Measured properties

Experiments find that ZnSe (4.2 K) has an electron mass of 0.16 m_e.